composition, source, unit cell
"GeSe0.7Te0.3 (hexagonal, 482 K)", measured, "a = 3.84 Å, c = 15.69 Å"
Tl2Ba2Ca3Cu4O12 (tetragonal), measured, a = 3.85 Å
PaF4, measured, "a = 12.86 Å, b = 10.88 Å, c = 8.54 Å"
GeSb2Te4 (trigonal), measured, "a = 4.25 Å, c = 41 Å"